Reported measurements

compound & method & density [g/cm³] \\
\hline
AgNO3 (292 K) & experiment & 4.352 \\
Te (hex) & experiment & 6.24 \\
Ca3Al2Si3O12 (garnet (grossularite), specific gravity, natural mineral) & experiment & 3.5 \\
LaTbPbSi2S8 (trigonal, calculated from X-ray cell) & experiment & 4.432 \\
Nb (293 K) & experiment & 8.595 \\
BeO (ceramic, sintered, approximate, 298 K) & experiment & 3 \\
LiAlPO4F (amblygonite) & experiment & 3.02 \\
Ru (hcp, 293 K) & experiment & 12.45 \\
ZnSe (sphalerite) & experiment & 5.26 \\
NaCaB5O9(H2O)5 (P21/c, probertite) & experiment & 2.141 \\
RhTe2 (P-3m1) & experiment & 8.26 \\
YAlO3 (orthorhombic) & experiment & 5.35 \\
Na0.05Ca0.95Al1.95Si2.05O8 (anorthite, from specific gravity) & experiment & 2.75 \\
Pb2As2S5 (dufrénoysite, calculated from X-ray cell) & experiment & 5.61 \\
Na2S (printed as specific gravity) & experiment & 1.86 \\
Zn3Pb3TeP2O14 (trigonal) & experiment & 6.469 \\